Reported measurements

Eu by measurement -> thermal conductivity 13.4 W/(m K)